Ge2Zr
Band gap: 0 eV

KH2PO4
Band gap: 7.0 eV